Measured properties

[measured] Pt ((100) face, 1x1 surface): work function = 5.8 eV
[measured] Mo ((111) face, bcc): work function = 4.2 eV
[measured] Cr (Im-3m, A2): work function = 4.6 eV
[measured] Ni: work function = 4.9 eV
[measured] Si ((100) face, n-type): work function = 4.8 eV
[measured] Al ((110) face): work function = 4.5 eV
[measured] Sr: work function = 2.3 eV
[measured] CdTe (p-type): work function = 5.5 eV
[measured] LaB6: work function = 2.2 eV
[measured] Nb3B4 (298 K): work function = 3.9 eV
[measured] W2C (Richardson value, A = 190 A/cm2K2): work function = 4.6 eV
[measured] W (Im-3m, (112) face, bcc): work function = 4.9 eV
[measured] MnB2 (probably effective work function, type uncertain): work function = 4.1 eV
[measured] SrRuO3 (approximate value): work function = 5.3 eV
[measured] GaSb (F-43m, zincblende): work function = 4.8 eV
[measured] Au (approximate): work function = 5.3 eV
[measured] Pt (Fm-3m, fcc, 298 K): work function = 5.7 eV
[measured] Fe: work function = 4.7 eV
[measured] B (flagged relatively uncertain): work function = 4.5 eV
[measured] TiO2 (2000 K): work function = 3.7 eV
[measured] W ((112) face, clean surface): work function = 4.8 eV
[measured] Cr: work function = 4.6 eV
[measured] ZnO (thermal work function, n-type): work function = 4.8 eV
[measured] Mg: work function = 3.7 eV